Researchers measured Ag (average over an unstated temperature range, not a room-temperature value) and found that its resistivity is 0.97 μΩ cm. When Pb (300 K) is measured, the resistivity is 21.3 μΩ cm. Researchers measured Pb2Os2O7 (Fd-3m, pyrochlore, 300 K) and found that its resistivity is 400 μΩ cm. Researchers measured ZrB2 (1300 K) and found that its resistivity is 32.2 μΩ cm. When Nd (293 K) is measured, the resistivity is 64 μΩ cm. When Mg2Pb (conductivity of solid at melting point, 823 K) is measured, the resistivity is 283.3 μΩ cm. When MgZn2 (polycrystal, electrical conductivity, deformed sample, 193 K) is measured, the resistivity is 12.579 μΩ cm. When Fe (293 K) is measured, the resistivity is 9.76 μΩ cm.